{"formula": "Sb2Se3 (Pnma, orthorhombic, in the basal plane)", "source": "experimental", "electronic permittivity": 13.7}
{"formula": "ZnO (in the basal plane, 298 K)", "source": "experimental", "electronic permittivity": 3.68}
{"formula": "SiC (P63mc, 6H)", "source": "experimental", "electronic permittivity": 6.52}
{"formula": "CsF (square of refractive index, labelled sodium D line)", "source": "experimental", "electronic permittivity": 2.17}
{"formula": "Si (300 K)", "source": "experimental", "electronic permittivity": 11.94}
{"formula": "Cu2ZnSnSe4 (Sellmeier extrapolation to infinite wavelength)", "source": "experimental", "electronic permittivity": 9.1}
{"formula": "CuAlSe2 (from reflectivity at 3000-4000 cm-1, in the basal plane)", "source": "experimental", "electronic permittivity": 6.85}
{"formula": "ZnSiAs2 (along c)", "source": "experimental", "electronic permittivity": 10.475}
{"formula": "Al2O3 (square of refractive index)", "source": "experimental", "electronic permittivity": 3.1}
{"formula": "BaTiO3", "source": "experimental", "electronic permittivity": 5.4}
{"formula": "LaB6 (polycrystal, bound-electron part, from ε' versus squared wavelength)", "source": "experimental", "electronic permittivity": 13.5}